compound, source, Knoop hardness [kgf/mm²]
"Fe (Im-3m, α (ferrite))", measured, 154
"Al2O3 (R-3c, corundum, Verneuil, indenter axis perpendicular to c, after thermal treatment, in the basal plane)", measured, 2370
"C (Fd-3m, film, diamond, CVD diamond)", measured, 8265
"SiO2 (quartz, in the basal plane)", measured, 790
"C (Fd-3m, (100) face, diamond, 300 K)", measured, 10300
"Be (hcp, 98.8% purity)", measured, 270
TlBr0.42I0.58 (KRS-5), measured, 40
NbSi2 (100 g load), measured, 1050
"CdTe (polycrystal, hot-pressed Irtran)", measured, 45
NaF (cubic), measured, 60
"C (diamond, abrasive grain)", measured, 7000
B4C (100 g load), measured, 3060
SrF2 (along [111]), measured, 130
"CdTe (F-43m, zincblende)", measured, 45
"SiO2 (amorphous, fused quartz)", measured, 470
"Co (polycrystal, 50 g load, as-received rod, finely twinned)", measured, 341
KBr (along <100>), measured, 7
"SiO2 (P3221, α-quartz, directional average)", measured, 955
B (crystalline boron), measured, 2900
"SiC ((0001) face, approximate, indenter along <10-10> or <11-20>)", measured, 2900
ZnSe (Irtran 4 material), measured, 150
"TiB2 (P6/mmm, ceramic, HK0.1, >95% dense, 473 K)", measured, 2400
"WC (100 g load, primary unbonded carbide, random crystal orientation, 298 K)", measured, 1880
"BeO (hexagonal, 100 g load)", measured, 1300
GaP, measured, 875
SrF2, measured, 130
BaF2, measured, 70
"MgAl2O4 (ceramic, cubic spinel)", measured, 1700
"W (Im-3m, (111) face, bcc, along [11-2])", measured, 408
GaAs (298 K), measured, 731
"VC0.8 (film, 50 g load)", measured, 2350
Ca5(PO4)3F (apatite), measured, 500